By experiment, one obtains for FeTe0.55Se0.45 (free-carrier Drude component, normal state, in the basal plane, 295 K) a plasma energy of 0.7935 eV.
Measurements on Ag (Drude fit with constant interband permittivity) yield a plasma energy of 9.2 eV.
Measurements on CeAl3 (Drude, unrenormalised, above coherence temperature, 10 K) yield a plasma energy of 4 eV.
By experiment, one obtains for SN ((SN)x polymer, light polarised along chain axis, along b) a plasma energy of 5.99 eV.
By experiment, one obtains for K0.30MoO3 (blue bronze, metallic state above 180 K, along b) a plasma energy of 2.7 eV.
Measurements on BaFe2As2 (low-frequency Drude component, above the spin density wave transition, approximate, in the basal plane) yield a plasma energy of 1.5 eV.
Measurements on Ag yield a plasma energy of 9.01 eV.
Measurements on KC36 (stage-3 graphite intercalation compound, in the basal plane) yield a plasma energy of 3.4 eV.
By experiment, one obtains for Ag (Fm-3m, fcc) a plasma energy of 9.01 eV.